Measured properties

ZnO (polycrystal, for Zn, 1070 to 1640 K) | measured | diffusion prefactor D0 1.3 cm²/s
Pd0.8Ag0.2 (dilute hydrogen, for H, 533 to 913 K) | measured | diffusion prefactor D0 0.00233 cm²/s
Al (dilute, for He, 723 to 873 K) | measured | diffusion prefactor D0 3 cm²/s
CdTe (condition labelled II, undefined, for Te, 773 to 1073 K) | measured | diffusion prefactor D0 0.000166 cm²/s
CaAl2Si2O8 (anorthite, An 96 composition, for O, 673 to 1073 K) | measured | diffusion prefactor D0 1.5e-07 cm²/s
Fe (Fm-3m, γ, 0-1.2% As, for As, 1323 to 1573 K) | measured | diffusion prefactor D0 0.58 cm²/s
Fe (α (bcc), for C) | measured | diffusion prefactor D0 0.0079 cm²/s
Al (polycrystal, for Sn, 673 to 873 K) | measured | diffusion prefactor D0 0.245 cm²/s
Si (low dopant concentration, for H, 1223 to 1473 K) | measured | diffusion prefactor D0 0.0094 cm²/s
Fe (Fm-3m, γ, for D, 1203 to 1393 K) | measured | diffusion prefactor D0 0.00485 cm²/s
Au (for Au, 623 to 733 K) | measured | diffusion prefactor D0 0.107 cm²/s
W (chemical diffusion, for N, 1273 to 2073 K) | measured | diffusion prefactor D0 0.00237 cm²/s